| composition | optical gap [eV], experimental |
|---|---|
| Bi2Te2.64Se0.36 (film, 3.3e+19 carriers per cm³, n-type, absorption edge not corrected for Burstein-Moss shift, FTIR transmission, 298 K) | 0.21 |
| Zn4Sb3 (film, β, direct allowed, as-grown nanocrystalline 327 nm film, Zn-rich by EDX (65 at.% Zn), Tauc plot, 298 K) | 1.27 |
| (LaCo)0.05(NaNb)0.95O3 (powder, direct transition fit, UV-visible absorption) | 2.65 |
| BaTiO3 (Pm-3m, powder, cubic, UV-vis absorption) | 3.18 |
| SiC (P63mc, 6H, indirect, lowest absorption edge, phonons and excitons neglected, optical absorption) | 3.0 |
| TiO2 (P42/mnm, film, rutile, indirect Tauc plot, nanorod film on FTO glass, UV/Vis Tauc plot) | 3.01 |
| P (monolayer, black phosphorus (phosphorene), monolayer, from PL peak position, photoluminescence) | 1.75 |
| Bi2O2(OH)(NO3) (Cmc21, powder, orthorhombic, hydrothermal, precursor pH 5.00, UV-vis diffuse reflectance) | 3.26 |
| InSb (near-intrinsic, 300 K) | 0.18 |
| TeI (P-1, powder, α, diffuse reflectance) | 1.0 |
| Al2O3 (film, γ, direct edge analysis, VUV optical absorption) | 7.2 |
| HfO2 (film, monoclinic, indirect, 250 nm sputtered film on quartz, UV absorption, 298 K) | 5.92 |
| ZnO (film, direct-transition extrapolation, thin film annealed at 150 C, optical absorption) | 3.24 |
| ZrO2 (film, approximate onset of absorption, spectroscopic ellipsometry) | 4.8 |
| Ta2O5 (amorphous, film, on glass, optical transmittance spectrum) | 4.2 |
| TiO2 (amorphous, film, indirect, anodic film grown at 3-5 V vs SCE, photoacoustic spectroscopy) | 2.8 |
| Si (amorphous, film, hydrogenated a-Si:H, PECVD at 250 mTorr, Tauc plot) | 1.78 |
| CsAu (Pm-3m, CsCl type, 298 K) | 2.6 |
| CdS (film, chemical bath deposited, vacuum annealed, optical transmission) | 2.34 |
| Cu2FeSnS4 (film, spray pyrolysis, 280 °C substrate) | 1.46 |
| SiC (P63mc, 6H, approximate, 300 K) | 2.86 |
| ZnO (film, direct, undoped, sputtered, annealed in air at 500 C, Tauc plot, 298 K) | 3.22 |
| Cu2S (direct) | 1.2 |
| ZnO (film, undoped) | 3.3 |